Laboratory data

formula, source, density [kg/m³]
Pd (1200 K), experimental, 11570
Al (500 K), experimental, 2661
"K2ThF6 (P-62m, hexagonal)", experimental, 4910
"Si (high purity, 600 K)", experimental, 2322
Au (600 K), experimental, 19040
Zr (hexagonal), experimental, 6507
Ir (150 K), experimental, 22560
"H2O (ice, near the melting point, not room temperature)", experimental, 917
Sb2O3 (orthorhombic), experimental, 5790
AlB12 (orthorhombic/tetragonal), experimental, 2600
Al2O3 (corundum), experimental, 4005
"SiO2 (quartz, trigonal 32)", experimental, 2651
"Mn (α, 293 K)", experimental, 7440
Mn (293 K), experimental, 7350
Cl2 (orthorhombic), experimental, 2030
"Mg (solid at melting point, 923 K)", experimental, 1648